La1.85Sr0.15Cu0.975Ni0.025O4 | measured | superconducting temperature 21 K
Nb0.6Mo0.4 (bcc) | measured | superconducting temperature 0.6 K
UBe13 (approximate value) | measured | superconducting temperature 0.9 K
Mo6S6Br2 (R-3, Chevrel) | measured | superconducting temperature 13.8 K
Re0.92V0.08 (P63/mmc, A3) | measured | superconducting temperature 6.8 K
La0.93Eu0.93Sr0.14CuO4 (P4/nmm, T* structure) | measured | superconducting temperature 25 K
LuOs2 (Laves) | measured | superconducting temperature 3.5 K
Tl2Ba2CaCu2O8 (Tl-2212) | measured | superconducting temperature 100 K